Values from experiment

By experiment, one obtains for LiZn0.5Mn1.5O4 (Fd-3m, spinel) a Curie temperature of 22 K. Measurements on Ni50Mn35.5In14.5 (Fm-3m, polycrystal, L2_1 austenite, ribbon annealed 10 min at 1073 K) yield a Curie temperature of 299 K. By experiment, one obtains for Gd (doped with about 0.5 at.% Sn) a Curie temperature of 291 K. By experiment, one obtains for Sm3Co11B4 (P6/mmm) a Curie temperature of 460 K. Measurements on CrTe2 (film, few-layer, on bilayer graphene, highest value) yield a Curie temperature of 300 K. By experiment, one obtains for Mn0.98Cr0.02CoGe (polycrystal, annealed melt-spun ribbon, first-order magnetostructural transition, 16 K hysteresis, 0.1 T) a Curie temperature of 321 K. By experiment, one obtains for YCo2.5Ni2.5 (P6/mmm, CaCu5 type) a Curie temperature of 440 K. By experiment, one obtains for NdIr2 (Fd-3m, cubic, MgCu2 type) a Curie temperature of 12 K. Measurements on Nd3Co13B2 yield a Curie temperature of 720 K. Measurements on YCo5 yield a Curie temperature of 978 K. Measurements on UPSe (P4/nmm, ZrSiS type) yield a Curie temperature of 110 K. Measurements on Mn1.2Co1.8O4 (cubic spinel) yield a Curie temperature of 191 K.